Sr by measurement -> longitudinal speed of sound 2.7 km/s
NiO (Fm-3m, polycrystal, rock salt) by measurement -> longitudinal speed of sound 6.14 km/s
Mn2SiO4 (isotropic average, from elastic constants, 300 K) by measurement -> longitudinal speed of sound 6.99 km/s
Er0.95Ho0.05Rh4B4 (low temperature, 15 MHz longitudinal wave) by measurement -> longitudinal speed of sound 6.03 km/s
KMg3AlSi3O10(OH)2 (phlogopite, sample of density 2.80 g/cm3, along [001]) by measurement -> longitudinal speed of sound 4.3 km/s
ZnO (P63mc, polycrystal, zincite, 99% dense, 298 K) by measurement -> longitudinal speed of sound 5.939 km/s
Zn4Si2O7(OH)2(H2O) (hemimorphite, isotropic aggregate, from Hill average of measured single-crystal moduli, 298 K) by measurement -> longitudinal speed of sound 5.6 km/s
Cr (298 K) by measurement -> longitudinal speed of sound 6.5 km/s
MgTiO3 (R-3, polycrystal, ilmenite structure) by measurement -> longitudinal speed of sound 8.38 km/s
Pb5Ge3O11 (hexagonal, along c, 293 K) by measurement -> longitudinal speed of sound 3.47 km/s
As2S3 (amorphous, 290 K) by measurement -> longitudinal speed of sound 2.58 km/s
SiO2 (quartz, 293 K) by measurement -> longitudinal speed of sound 5.73 km/s
Se (amorphous) by measurement -> longitudinal speed of sound 1.84 km/s
Na0.18Ca0.82Al1.82Si2.18O8 (anorthite) by measurement -> longitudinal speed of sound 7.02 km/s
Pb5Ge3O11 (hexagonal, along [100], 293 K) by measurement -> longitudinal speed of sound 3.01 km/s
Gd by measurement -> longitudinal speed of sound 3 km/s
AlAs (F-43m, zincblende, along [110]) by measurement -> longitudinal speed of sound 6.24 km/s
CaMg(CO3)2 (R-3, dolomite) by measurement -> longitudinal speed of sound 7.34 km/s
W by measurement -> longitudinal speed of sound 5.18 km/s
Cd (298 K) by measurement -> longitudinal speed of sound 2.98 km/s
Si (along [111]) by measurement -> longitudinal speed of sound 9.4 km/s
Fe2SiO4 (Pnma, polycrystal, olivine structure, bulk density 4.287 g/cm3) by measurement -> longitudinal speed of sound 6.5 km/s
ZnS (298 K) by measurement -> longitudinal speed of sound 5.22 km/s
CaAl2Si2O8 (anorthite, along [010]) by measurement -> longitudinal speed of sound 8.61 km/s
Mg0.86Fe0.14SiO3 (orthopyroxene, along [001]) by measurement -> longitudinal speed of sound 7.865 km/s
Mg1.86Fe0.14SiO4 (olivine, quasi-longitudinal, along [101]) by measurement -> longitudinal speed of sound 8.826 km/s
InSb (along [100], 298 K) by measurement -> longitudinal speed of sound 3.42 km/s
GaSb (298 K) by measurement -> longitudinal speed of sound 4.26 km/s
Bi12SiO20 (298 K) by measurement -> longitudinal speed of sound 3.83 km/s
Al2O3 (α) by measurement -> longitudinal speed of sound 11.15 km/s
ZnS (F-43m, zincblende, along [110]) by measurement -> longitudinal speed of sound 5.59 km/s
Zn by measurement -> longitudinal speed of sound 3.894 km/s